Experimental results

composition & method & longitudinal speed of sound [km/s] \\
\hline
Cu0.706Zn0.294 (70/30 brass, isotropic) & experiment & 4.7 \\